## TaB (B_f (CrB type))
Lab-measured results
unit cell: a = 3.28 Å, b = 8.67 Å, c = 3.155 Å

## CeCo2Ga8 (CeFe2Al8 type)
Lab-measured results
unit cell: a = 12.4 Å, b = 14.301 Å, c = 4.059 Å

## ThS (Fm-3m, NaCl type)
Lab-measured results
unit cell: a = 5.67 Å

## NaTl (cF16)
Lab-measured results
unit cell: a = 7.49 Å

## YBa2Cu3O7 (powder, orthorhombic, slightly oxygen-deficient O7-delta)
Lab-measured results
unit cell: a = 3.822 Å, b = 3.891 Å, c = 11.677 Å

## DyAl2
Lab-measured results
unit cell: a = 7.83 Å

## K23Al33Si26P13O144(H2O)42 (zeolite P-L)
Lab-measured results
unit cell: a = 18.75 Å, c = 15.03 Å

## Ar (Fm-3m, fcc, 34 K)
Lab-measured results
unit cell: a = 5.32 Å

## SrW0.5Zn0.5O3 (tetragonal perovskite, cell of 4 formula units)
Lab-measured results
unit cell: a = 5.579 Å, c = 7.976 Å

## NiS (β, hP4)
Lab-measured results
unit cell: a = 3.43 Å

## BaAl2O4 (P6322)
Lab-measured results
unit cell: a = 5.224 Å, c = 8.795 Å

## AgNd5S8 (I-43d, Th3P4 type)
Lab-measured results
unit cell: a = 8.52 Å

## YCo3 (R-3m, powder, PuNi3 type)
Lab-measured results
unit cell: a = 5.004 Å, c = 24.36 Å

## FeSe (P63/mmc, NiAs type)
Lab-measured results
unit cell: a = 3.64 Å, c = 5.97 Å

## K2PbFe(NO2)6 (J2_1 or related cubic structure)
Lab-measured results
unit cell: a = 10.33 Å

## HoRh1.2Sn3.9 (tetragonal phase II)
Lab-measured results
unit cell: a = 13.747 Å

## Cs2MnF5(H2O)
Lab-measured results
unit cell: a = 9.727 Å, b = 8.668 Å, c = 4.254 Å

## Ba14Li5N6Na11 (F-43m, 293 K)
Lab-measured results
unit cell: a = 17.874 Å

## Fe3P
Lab-measured results
unit cell: a = 9.1 Å, c = 4.45 Å

## CuAsS (orthorhombic, approximately B3)
Lab-measured results
unit cell: a = 3.78 Å, b = 5.47 Å, c = 11.47 Å

## K2BaCu(NO2)6 (orthorhombic)
Lab-measured results
unit cell: a = 11.219 Å, b = 10.728 Å, c = 10.685 Å

## Ag2CdSnSe4 (wurtzite-like, 300 K)
Lab-measured results
unit cell: a = 4.262 Å, b = 7.324 Å, c = 6.979 Å

## Fe3C (cementite, orthorhombic)
Lab-measured results
unit cell: a = 4.52 Å, b = 5.09 Å, c = 6.74 Å

## Co2NbSn (Fm-3m, powder, AlCu2Mn type)
Lab-measured results
unit cell: a = 6.146 Å